Reported measurements

compound, source, saturation magnetostriction [10⁻⁶]
"Ti0.18Fe2.82O4 (along [100], 173 K)", measured, 92
"Fe0.959Ge0.041 (along [111], 293 K)", measured, -14
"Ni70Fe27B3 (Fm-3m, film, fcc, electroless film)", measured, 5
"Fe3O4 (along [111], 80 K)", measured, 12
"MgFe2O4 (polycrystal, 298 K)", measured, -6
Fe0.773Al0.227, measured, 40
"Fe0.9115Al0.0885 (polycrystal, untextured, slowly cooled from 750 C, 298 K)", measured, 5.6
Co (300 K), measured, -60
"Co89Fe9B2 (film, fcc, electroless-deposited)", measured, 5.4
Ni0.5Fe0.5 (composition printed as Ni-50% Fe), measured, 28
CoFe2O4 (spinel), measured, -225
"Fe3O4 (along [100], 298 K)", measured, -19
"(MnO)7(MgO)50(Fe2O3)43 (nominal oxide composition, along [111], 300 K)", measured, -12.7
"NiO (Fm-3m, NaCl type, along [111])", measured, -79
"MgFe2O4 (spinel, along [100])", measured, -10.6
"Co0.3Mn0.4Fe2O4 (along [100], 300 K)", measured, -200